{"formula": "SmBaSrCu3O6.9 (tetragonal, oxygen content approximate)", "source": "measured", "unit cell": "c = 11.6 Å"}
{"formula": "GaAs (cubic)", "source": "measured", "unit cell": "a = 5.653 Å"}
{"formula": "Fe0.98Cr0.02Se (P4/nmm, PbO structure)", "source": "measured", "unit cell": "a = 3.773 Å, c = 5.524 Å"}
{"formula": "In2Se3 (P61, γ)", "source": "measured", "unit cell": "a = 7.11 Å, c = 19.34 Å"}
{"formula": "Zr5Si3 (hexagonal)", "source": "measured", "unit cell": "c = 5.551 Å"}
{"formula": "PrSrAlO4 (I4/mmm, K2NiF4 type)", "source": "measured", "unit cell": "a = 3.732 Å, c = 12.54 Å"}
{"formula": "GeFeSeTe (cubic)", "source": "measured", "unit cell": "a = 10.73 Å"}
{"formula": "Ca2Be3O5 (cubic)", "source": "measured", "unit cell": "a = 14 Å"}